Reported measurements

According to lab measurements, HgTe has a standard entropy of 106.69 J/(mol K). In the laboratory, ZnS (cubic, 298 K) shows a standard entropy of 57.7 J/(mol K). According to lab measurements, Mg48Si34O85(OH)62 (antigorite, 298 K) has a standard entropy of 3598.5 J/(mol K). In the laboratory, Al (Fm-3m, fcc, 298 K) shows a standard entropy of 28.35 J/(mol K).